Experimental results

composition, source, linear thermal expansion coefficient [10⁻⁶/K]
"Hf (P63/mmc, A3, 293 to 313 K)", measured, 5.8
W (173 to 373 K), measured, 4
"CaCO3 (calcite, along c, 323 K)", measured, 27
"Ti (β, 1173 to 1343 K)", measured, 12
"Gd (hexagonal, 273 to 298 K)", measured, 6.4
La2Zr2O7 (mean value), measured, 9.5
ThC2 (α), measured, 8.5
CoAl2O4 (298 to 773 K), measured, 8